According to lab measurements, PbO (litharge, printed as specific gravity) has a density of 9.1 g/cm³.
In the laboratory, Cu0.978Ni0.022 shows a density of 8.9 g/cm³.